CuAlSe2
Forbidden gap: 2.67 eV

ZnAl2Se4
Forbidden gap: 3.5 eV

Mn2Al3
Forbidden gap: 0 eV

AlAu4
Forbidden gap: 0 eV